Measured properties

Pd77.5Cu6Si16.5 (amorphous) | measured | Vickers hardness 5 GPa
Er | measured | Vickers hardness 0.59 GPa
KH2PO4 ((001) face, tetragonal, 0.1 N load, indenter diagonal 45 deg from [100], softest direction, 298 K) | measured | Vickers hardness 1.7 GPa
(Co0.855Nb0.145)98B2 (amorphous) | measured | Vickers hardness 8.3 GPa